Na4P2O7(H2O)10 (C2/c, at 589 nm, monoclinic, greatest principal value) by measurement -> refractive index 1.4604
AlSb (F-43m, sphalerite, average between LO phonon and gap (n infinity), 298 K) by measurement -> refractive index 3.14
Na4Al3Si3O12Cl (at 589 nm, sodalite, natural, blue) by measurement -> refractive index 1.4827
Na2HPO4(H2O)12 by measurement -> refractive index 1.432
KI (long-wavelength limit, n infinity) by measurement -> refractive index 1.628
CsHgCl3 by measurement -> refractive index 1.792
Ba2NaNb5O15 (at 1064 nm, along b) by measurement -> refractive index 2.258
FeTeO3(OH)(H2O) (at 589 nm, sonoraite, greatest principal value) by measurement -> refractive index 2.025
Na3AlF6 (film, cryolite, mean over transparent range up to 10 um) by measurement -> refractive index 1.3
CdS (at 1150 nm, along c) by measurement -> refractive index 2.34
As (amorphous, at 800 nm) by measurement -> refractive index 3.35
InAs (at 1380 nm, 300 K) by measurement -> refractive index 3.516